As measured, AmO2 (Fm-3m, fluorite) is found to have a unit cell of a = 5.388 Å.
As measured, LuVO3 (orthorhombic) is found to have a unit cell of a = 5.214 Å, b = 5.561 Å, c = 7.53 Å.